Si ((001) face, p-type, laterally homogeneous contact, with CrSi2) was studied experimentally, and its Schottky barrier for holes equals 0.44 eV.
SiC (F-43m, 3C, p-type, with Au, 300 K) was studied experimentally, and its Schottky barrier for holes equals 1.11 eV.
Si (low-doped p-type, with CoSi2) was studied experimentally, and its Schottky barrier for holes equals 0.43 eV.
Si ((100) face, p-type, nonterminated surface, annealed at 580 C, interface silicided, with Hf) was studied experimentally, and its Schottky barrier for holes equals 0.51 eV.
SiC (4H, with Ti, 573 K) was studied experimentally, and its Schottky barrier for holes equals 1.97 eV.
GaAs (p-type, with Co) was studied experimentally, and its Schottky barrier for holes equals 0.61 eV.
ZnTe (p-type, with Au) was studied experimentally, and its Schottky barrier for holes equals 0.65 eV.
As measured, CdTe (interface Fermi level relative to valence band maximum, with Al) is found to have a Schottky barrier for holes of 0.68 eV.